Laboratory data

In the laboratory, Tb (calorimetric) shows a Debye temperature of 175 K.

According to lab measurements, Au (calorimetric) has a Debye temperature of 165 K.

According to lab measurements, Ni (from low-temperature T^3 heat capacity, calorimetric) has a Debye temperature of 450 K.

According to lab measurements, Ir (298 K) has a Debye temperature of 298 K.

According to lab measurements, Rh has a Debye temperature of 512 K.

In the laboratory, Al (calorimetric) shows a Debye temperature of 396 K.

According to lab measurements, Al2O3 has a Debye temperature of 1030 K.

In the laboratory, Hg (solid, 220 K) shows a Debye temperature of 110 K.

In the laboratory, Cs8Na16Si136 (type-II clathrate, diffraction) shows a Debye temperature of 416 K.

In the laboratory, Hf (measured at about half the Debye temperature) shows a Debye temperature of 195 K.

In the laboratory, Sr (low temperature, calorimetric) shows a Debye temperature of 148 K.

In the laboratory, Ga (orthorhombic, from specific heat at T near half the Debye temperature, calorimetric) shows a Debye temperature of 240 K.

In the laboratory, Sn (I41/amd, β (white tin), tetragonal, effective Mössbauer value, approximate) shows a Debye temperature of 135 K.

According to lab measurements, Ba8Cu5Ge41 (from thermal expansion) has a Debye temperature of 294 K.

In the laboratory, Cu (from elastic constants at low temperatures, elastic) shows a Debye temperature of 344 K.

In the laboratory, RbI (from heat capacity at T near half the Debye temperature, calorimetric) shows a Debye temperature of 115 K.

According to lab measurements, HfB2 (low temperature, acoustic modes only convention, calorimetric) has a Debye temperature of 499 K.

According to lab measurements, PbCl2 (orthorhombic, isotropic Hill average from single-crystal elastic constants, elastic, 298 K) has a Debye temperature of 149 K.

According to lab measurements, Mo0.298Re0.288Ru0.361Pd0.010Pt0.043 (hcp) has a Debye temperature of 369 K.

According to lab measurements, Pt (from low-temperature T^3 heat capacity, calorimetric) has a Debye temperature of 240 K.

In the laboratory, Cu (from specific heat below 10 K, calorimetric) shows a Debye temperature of 344 K.

In the laboratory, Fe (α, low-temperature limit, calorimetric) shows a Debye temperature of 464 K.

In the laboratory, Ca (average over temperature range, calorimetric) shows a Debye temperature of 230 K.

According to lab measurements, Ti0.75Al0.25 (α2, calorimetric) has a Debye temperature of 495 K.

In the laboratory, CaMnO3 (calorimetric, 200 K) shows a Debye temperature of 648 K.

According to lab measurements, GaSb (F-43m, zincblende, calorimetric, 80 K) has a Debye temperature of 270 K.

According to lab measurements, Se (fit at T near theta/2, calorimetric) has a Debye temperature of 150 K.

In the laboratory, NaCl (Fm-3m, NaCl structure, low-temperature limit, elastic, 0 K) shows a Debye temperature of 321 K.

According to lab measurements, Au (Fm-3m, fcc, calorimetric, 0 K) has a Debye temperature of 165 K.

In the laboratory, CaF2 (low-temperature limit, near 0 K, calorimetric) shows a Debye temperature of 510 K.

In the laboratory, Fe2O3 (R-3c, hematite, elastic) shows a Debye temperature of 660 K.

In the laboratory, Hg (solid, fit over the temperature range, calorimetric, 31 to 232 K) shows a Debye temperature of 97 K.